composition & method & cohesive energy [eV per atom] \\
\hline
C (Fd-3m, diamond) & experiment & 7.3 \\
Ga2O3 & experiment & 4.94 \\
RbCl (Fm-3m, NaCl structure) & experiment & 3.17 \\
Pb (heat of sublimation at 0 K, 0 K) & experiment & 2.1899 \\
F (solid) & experiment & 0.84 \\
Pb (0 K) & experiment & 2.03 \\
NaCl (Fm-3m, NaCl structure) & experiment & 3.19 \\
GaN & experiment & 4.56 \\